Experimental results

Experiments find that W (approximate) has a work function of 4.5 eV.
Experiment gives Zr (polycrystal, Richardson plot value, fitted with A) a work function of 4.1 eV.
Experiments find that W2C (Richardson constant 190 A/cm2K2) has a work function of 4.6 eV.
Experiments find that W ((111) face, from Richardson plot) has a work function of 4.4 eV.
Experiment gives Ta (mean of several measurements) a work function of 4.1 eV.
Experiments find that ZrSi2 has a work function of 4.6 eV.
Experiments find that CdTe (p-type, approximate value) has a work function of 5.7 eV.
Experiment gives Al ((111) face, fcc) a work function of 4.3 eV.
Experiment gives W ((111) face, 418 K) a work function of 4.4 eV.
Experiments find that Mn (mean of literature values) has a work function of 4 eV.
Experiment gives LaB6 ((110) face, effective work function, bulk B/La = 5.86, 1600 K) a work function of 2.6 eV.
Experiment gives C (graphite) a work function of 4.6 eV.
Experiments find that Si (polycrystal, heavily doped n+ polysilicon) has a work function of 4 eV.
Experiments find that Rh (Fm-3m, fcc) has a work function of 4.8 eV.
Experiments find that Ta (Richardson-Dushman fit) has a work function of 4.1 eV.
Experiments find that W (thermionic emitter filament, approximate) has a work function of 4.5 eV.
Experiments find that W ((110) face, bcc) has a work function of 5.2 eV.
Experiments find that GdB4.03 (effective work function, congruently vaporizing composition, 1700 K) has a work function of 3.3 eV.
Experiments find that Mo (Richardson fit, A = 60.2 A/cm2/K2) has a work function of 4.4 eV.
Experiments find that Pd (value at 0 K) has a work function of 5 eV.
Experiment gives SiC (P63mc, 6H, n-type, 300 K) a work function of 4.7 eV.
Experiments find that Pd has a work function of 5 eV.
Experiments find that Si (polycrystal) has a work function of 4.8 eV.
Experiment gives CaO a work function of 1.9 eV.